KTaO3 (perovskite) by measurement -> optical gap 3.5 eV
CsBr by measurement -> optical gap 7.0 eV
Cu3AsSe4 (sphalerite, optical, 300 K) by measurement -> optical gap 0.88 eV
SnS (film, orthorhombic, chemical bath deposited, longest deposition time) by measurement -> optical gap 1.3 eV
ZnO (film, SILAR film, lowest precursor pH of series) by measurement -> optical gap 3.29 eV
CeOs4P12 (filled skutterudite, optical) by measurement -> optical gap 0.3 eV
ZrO2 (direct, bulk) by measurement -> optical gap 5.2 eV
In2O3 (film, 8.1e+20 carriers per cm³, Sn-doped (ITO), sputtered then nitrogen annealed, Burstein-Moss shifted) by measurement -> optical gap 4.21 eV
GaN by measurement -> optical gap 3.51 eV
BiCuSe0.98Te0.02O (polycrystal, optical absorption, 298 K) by measurement -> optical gap 0.79 eV
Si0.770C0.230 (amorphous, film, hydrogenated a-SiC:H, glow discharge, deposited at 220 C, Tauc plot) by measurement -> optical gap 2.05 eV
V2O5 (film, orthorhombic, direct allowed transition, spray-pyrolysed film, Tauc plot) by measurement -> optical gap 2.5 eV
CdO (film, direct; solution-deposited on glass, 0.025 M precursor, Tauc plot) by measurement -> optical gap 2.17 eV
As2S3 (amorphous, photon energy where absorption coefficient is 100 cm-1, optical absorption, 300 K) by measurement -> optical gap 2.28 eV
CdTe (film, cubic, GCT post-growth treated, 5 ppm I in bath, optical absorption, 298 K) by measurement -> optical gap 1.49 eV
CdYb2S4 (Fd-3m, spinel, approximate, optical absorption) by measurement -> optical gap 2.5 eV
KTaO3 (powder, sol-gel, heat treated at 800 °C, UV-Vis absorption edge extrapolation) by measurement -> optical gap 3.59 eV
GeSb4Te7 (amorphous, film, optical transmission) by measurement -> optical gap 0.5 eV
CdS (film, direct; chemical bath, 1.0 mol/L ammonia, nanocrystalline, UV-vis Tauc plot) by measurement -> optical gap 2.52 eV
Ge0.07GaN (P63mc, film, 2.1e+17 carriers per cm³, wurtzite, direct, n-type, sputtered at 200 C, 120 W, UV-Vis absorption, 298 K) by measurement -> optical gap 3.09 eV
TeO2 (amorphous) by measurement -> optical gap 3.37 eV
LiNbO3 (congruent composition, absorption edge at 322 nm) by measurement -> optical gap 3.85 eV
Ga2O3 (film, ε, direct transition assumed in fit, optical transmission) by measurement -> optical gap 4.9 eV
Ni0.5Zn0.5Fe2O4 (ceramic, direct, sintered at 1000 C) by measurement -> optical gap 1.97 eV
TiO2 (electrode, from absorption onset at 388 nm, optical absorption onset) by measurement -> optical gap 3.2 eV
La0.88Ce0.12MnO3 (Pnma, polycrystal, orthorhombic perovskite, direct allowed Tauc fit, UV-Vis absorption) by measurement -> optical gap 2.11 eV
(In0.0035Ga0.9965)2O3 (film) by measurement -> optical gap 4.83 eV
TiO2 (powder, rutile, natural mineral with about 1% V and 0.4% Fe impurities, absorption edge extrapolation, UV-vis diffuse reflectance) by measurement -> optical gap 2.63 eV
GaAs (direct, p-type, extrapolated from (αhν)^2 plot, approximate, optical absorption) by measurement -> optical gap 1.4 eV
BiSeBr (light polarised E perpendicular to c, in the basal plane) by measurement -> optical gap 1.54 eV
GaAs (optical absorption edge, 300 K) by measurement -> optical gap 1.45 eV
CuSbS2 (orthorhombic) by measurement -> optical gap 1.38 eV